Measured properties

GaP (amorphous, optical gap, linear coefficient) | measured | temperature slope of the gap -0.31 meV/K
Ag2Te (P2/m, α, monoclinic) | measured | temperature slope of the gap -0.086 meV/K
NaH3(SeO3)2 (α, above transition at -79 C, optical absorption edge) | measured | temperature slope of the gap -0.71 meV/K
AlP (indirect gap, linear near room temperature) | measured | temperature slope of the gap -0.36 meV/K
GaP (amorphous, film, optical gap, sputtered, fully annealed) | measured | temperature slope of the gap -0.31 meV/K
Ge (linear fit to experimental gap data) | measured | temperature slope of the gap -0.39 meV/K
SbSI (Pnma, paraelectric, absorption edge, at constant pressure, optical absorption) | measured | temperature slope of the gap -0.9 meV/K
Ge (electrical measurements) | measured | temperature slope of the gap -0.35 meV/K